Experimental results

formula, source, linear thermal expansion coefficient [10⁻⁶/K]
La (273 to 373 K), measured, 4.9
"Pr (in the basal plane, 293 K)", measured, 4
"C (diamond, natural diamond)", measured, 1.1
"Al2O3 (sapphire, lower of two directional values)", measured, 7.7
"Cu0.55Ni0.45 (nominal 55Cu-45Ni alloy, 300 K)", measured, 16
"U3Si2 (P4/mbm, tetragonal, 298 to 473 K)", measured, 14
"Zn (polycrystal, isotropic)", measured, 30
"Ir (Fm-3m, fcc, 298 to 773 K)", measured, 7.2
"BeO (P63mc, wurtzite, 298 to 1273 K)", measured, 11
"U (α, mean over α stability range, along a)", measured, 36
W (at standard temperature), measured, 4.3
"Mn (I-43m, polycrystal, alpha, 273 to 293 K)", measured, 22
"Ag (99.9+ purity, 293 K)", measured, 18
"C (graphite, highly oriented pyrolytic graphite, along c, 100 K)", measured, 15
"(CaO)3(SiO2)2(H2O)3 (afwillite, along normal to (100), 298 K)", measured, 19
"Y3Al5O12 (Ia-3d, garnet, Nd-doped)", measured, 8